Experimental results

According to lab measurements, GeSe (orthorhombic, along c) has an electronic permittivity of 14.4.

In the laboratory, GaN (P63mc, wurtzite) shows an electronic permittivity of 5.35.

According to lab measurements, AlN (film, cubic, single-oscillator extrapolation of index, polycrystalline film laser-deposited in vacuum) has an electronic permittivity of 3.65.

In the laboratory, TlBr (from n squared) shows an electronic permittivity of 5.4.

According to lab measurements, MoS2 (2H, along c) has an electronic permittivity of 6.25.

According to lab measurements, NaCl (square of refractive index) has an electronic permittivity of 2.33.

According to lab measurements, NaF (from n squared) has an electronic permittivity of 1.7.

According to lab measurements, NaCl (halite, at optical frequencies) has an electronic permittivity of 2.39.

In the laboratory, ZnO (P63mc, wurtzite, bulk, in the basal plane) shows an electronic permittivity of 3.68.

According to lab measurements, SrO (Fm-3m, NaCl type, square of refractive index extrapolated to infinite wavelength) has an electronic permittivity of 3.31.

According to lab measurements, TiO2 (tetragonal, in the basal plane) has an electronic permittivity of 6.